Laboratory data

formula & method & magnetic order \\
\hline
PrBa2Cu3O7 (oxygen content 7-delta) & experiment & antiferromagnetic \\
MnF3 (distorted ReO3 type, A type) & experiment & antiferromagnetic \\
MnTe (hexagonal layer) & experiment & antiferromagnetic \\
SrMn3P4O14 (powder, incommensurate, propagation vector [0, ky, 0], 1.5 K) & experiment & antiferromagnetic \\
Pr0.92Mn1.08O3 (powder, with weak ferromagnetic moment) & experiment & antiferromagnetic \\
MnBr2(H2O)4 & experiment & antiferromagnetic \\
Pr (Fm-3m, fcc, metastable, quenched) & experiment & ferromagnetic \\
BaFe12O19 (hexagonal) & experiment & ferrimagnetic \\
CeIrGe3 (I4mm, BaNiSn3 type) & experiment & antiferromagnetic \\
ErBa2Cu3O6.9 (rare-earth sublattice, superconducting, oxygen content approximate) & experiment & antiferromagnetic \\
La0.7Ca0.25Sr0.05MnO3 (Pnma, polycrystal, orthorhombic perovskite) & experiment & ferromagnetic \\
FeTiO3 (ilmenite, at low temperature, paramagnetic at room temperature) & experiment & antiferromagnetic \\
DyCo2Ge2 (I4/mmm, ThCr2Si2 type) & experiment & antiferromagnetic \\
Mn1.98Ga0.02O3 & experiment & antiferromagnetic \\
TbPO4 (I41/amd, zircon type) & experiment & antiferromagnetic \\
La0.85Sr0.15MnO3 (perovskite) & experiment & ferromagnetic \\
Fe80B20 (amorphous, metallic glass ribbon) & experiment & ferromagnetic \\
Dy0.9Y0.1 & experiment & ferromagnetic \\
La0.2Sr0.8MnO3 (tetragonal, C-type) & experiment & antiferromagnetic \\
BaFe2As2 (spin-density wave) & experiment & antiferromagnetic \\
GdNiO3 (orthorhombic) & experiment & antiferromagnetic \\
Au2MnAl & experiment & ferromagnetic \\
LaMnO3 (A-type) & experiment & antiferromagnetic \\
Fe2VAl (Fm-3m, polycrystal, Heusler, slowly cooled after 1273 K anneal; quenched material is non-magnetic) & experiment & ferromagnetic \\
Tl3Fe2S4 (orthorhombic) & experiment & antiferromagnetic \\
Eu3Ti2O7 & experiment & ferromagnetic \\
CaFe2As2 (spin-density wave, orthorhombic below the transition) & experiment & antiferromagnetic \\
Ce2RhIn8 & experiment & antiferromagnetic \\
Fe2O3 (R-3c, α, haematite, below Morin transition at 260 K; weakly ferromagnetic above) & experiment & antiferromagnetic \\
CoS2 (pyrite) & experiment & ferromagnetic \\
YTiO3 (perovskite) & experiment & ferromagnetic \\
MnAl (film, τ) & experiment & ferromagnetic \\